composition, source, Poisson's ratio
"Ni80P20 (amorphous, 293 K)", lab-measured, 0.394
"TiC (polycrystal, 298 K)", lab-measured, 0.15
"Al (Fm-3m, fcc)", lab-measured, 0.345
Al (mean of various sources), lab-measured, 0.33
"Al (polycrystal, rolled)", lab-measured, 0.355
"Mo (polycrystal, wrought, value given for metal and its alloys, 298 K)", lab-measured, 0.32
"Mn2SiO4 (isotropic aggregate average, 500 K)", lab-measured, 0.316
"Ni (polycrystal, commercially pure, Nickel 200, 298 K)", lab-measured, 0.31
"Fe72.5Ga27.5 (Im-3m, A2, along [100])", lab-measured, 0.485
Si, lab-measured, 0.2
"Mo (polycrystal, bcc)", lab-measured, 0.295
"TiB2 (ceramic, indicative value)", lab-measured, 0.11